Reported measurements

In the laboratory, K3FeF6 (spin-free complex, for Fe) shows an effective paramagnetic moment of 6 μB. In the laboratory, Tm2O2SO4 (powder, Curie-Weiss fit below 40 K, for Tm) shows an effective paramagnetic moment of 7.4 μB. In the laboratory, Gd2S3 (γ, for Gd, 298 K) shows an effective paramagnetic moment of 8.15 μB. In the laboratory, TiBr2 (for Ti, 288 K) shows an effective paramagnetic moment of 1.29 μB. In the laboratory, HoAl (for Ho) shows an effective paramagnetic moment of 10.7 μB. In the laboratory, TmN (Fm-3m, NaCl type, for Tm) shows an effective paramagnetic moment of 7.32 μB. In the laboratory, RuSr2Gd(Cu0.97Ga0.03)2O8 (P4/mmm, polycrystal, Ru sublattice, Gd contribution fixed at 7.94 muB, for Ru) shows an effective paramagnetic moment of 2.96 μB. In the laboratory, YbCuAl (Fe2P type, for Yb) shows an effective paramagnetic moment of 4.35 μB. In the laboratory, CeFe2Al9.9Si0.1 (Cmcm, polycrystal, YbFe2Al10 type, modified Curie-Weiss fit above 100 K, for Ce) shows an effective paramagnetic moment of 2.25 μB. According to lab measurements, ReCl5 (Curie-Weiss fit below 150 K, for Re) has an effective paramagnetic moment of 2.21 μB. In the laboratory, MnSeO4(HgO)2 (powder, for Mn, 293 K) shows an effective paramagnetic moment of 5.33 μB. In the laboratory, Cr0.907Co0.093 (for Co) shows an effective paramagnetic moment of 2 μB. In the laboratory, Co0.1Mg0.9Al2O4 (Fd-3m, spinel, quenched from 1073 K, for Co) shows an effective paramagnetic moment of 4.58 μB. In the laboratory, CrI3 (for Cr) shows an effective paramagnetic moment of 4.03 μB. In the laboratory, Fe0.91Co0.09Si shows an effective paramagnetic moment of 0.58 μB. According to lab measurements, CoCl2 (CdCl2 type, for Co) has an effective paramagnetic moment of 5.59 μB. According to lab measurements, Y0.997Er0.003Rh4B4 (for Er) has an effective paramagnetic moment of 11 μB. According to lab measurements, Au2Mn (polycrystal, for Mn) has an effective paramagnetic moment of 4.4 μB. In the laboratory, PrNi2B2C (for Pr, along c) shows an effective paramagnetic moment of 2.38 μB. In the laboratory, CsMn4Cl9 (solid state, for Mn) shows an effective paramagnetic moment of 5.74 μB. According to lab measurements, Fe (paramagnetic state above Curie temperature, for Fe) has an effective paramagnetic moment of 3.13 μB. According to lab measurements, CaLa0.7Pr0.3BaCu3O7 (polycrystal, tetragonal, Curie-Weiss fit with temperature-independent term, for Pr) has an effective paramagnetic moment of 3.51 μB. In the laboratory, Mg2VO4 (Fd-3m, spinel, from susceptibility at this temperature; annealed 48 h at 1000 C, for V, 195 K) shows an effective paramagnetic moment of 1.29 μB. In the laboratory, Pr2O3 (Ia-3, cubic, Mn2O3 type, for Pr) shows an effective paramagnetic moment of 3.6 μB. In the laboratory, Cr2(SO4)2(OH)2(H2O)5 (for Cr, 64 to 290 K) shows an effective paramagnetic moment of 3.68 μB. According to lab measurements, Dy (hcp, for Dy) has an effective paramagnetic moment of 10.67 μB. In the laboratory, Co0.0450Mg0.9550O (powder, rock-salt, high-surface-area powder outgassed at 800 C, temperature-independent term subtracted, for Co, 77 to 373 K) shows an effective paramagnetic moment of 5.42 μB. In the laboratory, CoAl0.2Rh1.8O4 (spinel, for Co) shows an effective paramagnetic moment of 4.55 μB. In the laboratory, GdNi2P2 (for Gd) shows an effective paramagnetic moment of 7.86 μB. According to lab measurements, CrSO4(H2O)6 (for Cr, 80 K) has an effective paramagnetic moment of 4.84 μB. According to lab measurements, Fe0.36Co0.64Si has an effective paramagnetic moment of 1.12 μB. In the laboratory, Ba2ScO3CoAs (polycrystal, for Co) shows an effective paramagnetic moment of 1.57 μB.